formula	superconducting temperature (measured) [K]
Nb3Ge	22.8
MoN (hexagonal)	13
Tl0.5Pb0.5Sr2Ca2Cu3O9 (approximate value)	120
Ti2Co (maximum reported value)	3.44
W	0.02
Y0.9Er0.1Rh4B4	10.27
Ti0.92Fe0.08 (β, quenched from 1000 C)	3.2
YbRh2Si2	0.002